Measured properties

When PbO2 (293 K) is measured, the electron mobility is 1 cm²/(V s).
Researchers measured CdS (P63mc, wurtzite) and found that its electron mobility is 340 cm²/(V s).